{"formula": "Ag7Tl3S5 (298 K)", "source": "experimental", "formation enthalpy [kJ/mol]": -351.9}
{"formula": "V3Si (cubic)", "source": "experimental", "formation enthalpy [kJ/mol]": -150.7}
{"formula": "V3Si (298 K)", "source": "experimental", "formation enthalpy [kJ/mol]": -179}
{"formula": "BaSO4", "source": "experimental", "formation enthalpy [kJ/mol]": -1423}
{"formula": "CaCl2 (Pnnm, orthorhombic C35, 298 K)", "source": "experimental", "formation enthalpy [kJ/mol]": -785.8}
{"formula": "MgH2 (rutile)", "source": "experimental", "formation enthalpy [kJ/mol]": -74.6}
{"formula": "Rb2CO3 (298 K)", "source": "experimental", "formation enthalpy [kJ/mol]": -1136}
{"formula": "Fe0.947O (298 K)", "source": "experimental", "formation enthalpy [kJ/mol]": -264.6}
{"formula": "KCN (298 K)", "source": "experimental", "formation enthalpy [kJ/mol]": -113}
{"formula": "Al2O3 (ρ, 298 K)", "source": "experimental", "formation enthalpy [kJ/mol]": -1636}
{"formula": "CoSi (cubic, 298 K)", "source": "experimental", "formation enthalpy [kJ/mol]": -95.1}
{"formula": "TaSi2 (298 K)", "source": "experimental", "formation enthalpy [kJ/mol]": -119}
{"formula": "NbFe2 (298 K)", "source": "experimental", "formation enthalpy [kJ/mol]": -61.505}
{"formula": "Gd2(SO4)3(H2O)8 (298.15 K)", "source": "experimental", "formation enthalpy [kJ/mol]": -6355}
{"formula": "Ca2SiO4 (β)", "source": "experimental", "formation enthalpy [kJ/mol]": -2307.5}
{"formula": "V5Si3", "source": "experimental", "formation enthalpy [kJ/mol]": -395}